Experimental results

Ag (solid at melting point, 1234.93 K) by measurement -> density 9.75 g/cm³
Pr (hexagonal close packed, 298 K) by measurement -> density 6.773 g/cm³
Ni1.5Mg1.5B3P3O12(OH)6(H2O)6 (trigonal, calculated from the cell, x about 1.5) by measurement -> density 2.428 g/cm³
Sn3Bi2Se6 (orthorhombic, calculated from X-ray cell) by measurement -> density 6.883 g/cm³
GeBi4Te7 (trigonal, calculated from lattice parameters) by measurement -> density 7.638 g/cm³
PbPo (Fm-3m, halite) by measurement -> density 9.6 g/cm³
Cu3(IO3)6(H2O)2 (bellingerite) by measurement -> density 4.89 g/cm³
Cu3Se2 (umangite, tetragonal, natural mineral, 298 K) by measurement -> density 6.604 g/cm³
Ba(Ba0.5W0.5)O3 (perovskite-type) by measurement -> density 7.223 g/cm³
NiO (Fm-3m, rocksalt) by measurement -> density 6.81 g/cm³
Nb3Si by measurement -> density 7.8 g/cm³
Ba3Zn2Fe24O41 (Z-type hexaferrite) by measurement -> density 5.37 g/cm³
UO3(MoO3)2(H2O)4 (iriginite) by measurement -> density 3.84 g/cm³
Ca4Al2O7(H2O)19 (trigonal-hexagonal, 298 K) by measurement -> density 1.8 g/cm³
U3O7 (α) by measurement -> density 11.41 g/cm³
CuI by measurement -> density 5.67 g/cm³